Ga2Se3 (298 K) was studied experimentally, and its heat capacity equals 27.786 cal/(mol K).
As measured, Ge (Fd-3m, diamond) is found to have a heat capacity of 5.372 cal/(mol K).
As measured, Ag (Cp, 293 K) is found to have a heat capacity of 6 cal/(mol K).
As measured, CaP2O6 (constant value given for the temperature range, 287 to 371 K) is found to have a heat capacity of 39.5 cal/(mol K).
As measured, Fe7W6 (298 K) is found to have a heat capacity of 77.7 cal/(mol K).
As measured, Ag is found to have a heat capacity of 6.01 cal/(mol K).
As measured, U3O8 (α, orthorhombic, 298 K) is found to have a heat capacity of 56.97 cal/(mol K).
Sm (α, 298 K) was studied experimentally, and its heat capacity equals 7.064 cal/(mol K).
As measured, C (Fd-3m, diamond, 300 K) is found to have a heat capacity of 1.4805 cal/(mol K).
As measured, La2(SO4)3 (273 to 373 K) is found to have a heat capacity of 66.9 cal/(mol K).
Gd (298 K) was studied experimentally, and its heat capacity equals 8.72 cal/(mol K).
As measured, Mn3O4 (305.35 K) is found to have a heat capacity of 33.46 cal/(mol K).